Measured properties

## CdS
Measured results
band gap: 2.58 eV